Laboratory data

compound & method & refractive index \\
\hline
NaCl (rock salt, visible light) & experiment & 1.557 \\
CaSO4(H2O)2 (at 589 nm, gypsum, typical value, greatest principal value) & experiment & 1.53 \\
SiO2 (amorphous, at 1500 nm, synthetic fused silica, Suprasil) & experiment & 1.4446 \\
LiNbO3 (at 800 nm, along c) & experiment & 2.19 \\
SiO2 (at 589 nm, quartz, mean of the principal indices) & experiment & 1.547 \\
CaMg3(CO3)4 (R32, at 589 nm, huntite, natural sample with minor Sr, in the basal plane) & experiment & 1.6218 \\
NH4La(SO4)2(H2O) (at 589 nm, greatest principal value) & experiment & 1.62 \\
KNO3 (nitre, visible light, least principal value) & experiment & 1.335 \\
K2MoOS3(KCl) (at 660 nm, along a, 298 K) & experiment & 1.875 \\
Cu (at 231.3 nm, bulk metal) & experiment & 1.39 \\
PbO2 (P42/mnm, at 589 nm, rutile, along c) & experiment & 2.25 \\
CaO (Fm-3m, at 530 nm, lime, rock-salt) & experiment & 1.846 \\
YAlO3 (greatest principal value) & experiment & 1.947 \\
HgS (at 671 nm, cinnabar, natural, along c) & experiment & 3.146 \\
MgAl2O4 (Fd-3m, polycrystal, at 4000 nm, spinel, 298 K) & experiment & 1.639 \\
NaCl (at 1800 nm) & experiment & 1.5271 \\
SiO2 (at 589 nm, β-quartz, greatest principal value) & experiment & 1.54 \\
ZrO2 & experiment & 2.05 \\
SiO (film, for wavelengths 1000-2000 nm) & experiment & 1.85 \\
NaCaBeSi2O6F (at 589 nm, leucophanite, greatest principal value) & experiment & 1.598 \\
MoS2 (monolayer, at 590 nm) & experiment & 3.8666 \\
Nb0.5Ti0.5 (at 1000 nm, not annealed) & experiment & 2.2 \\
ZnS (at 10000 nm, approximate value, near 1000 cm-1, 298 K) & experiment & 2.2 \\
Mg0.8Fe1.2SiO4 (Pnma, at 589 nm, olivine, least principal value) & experiment & 1.75 \\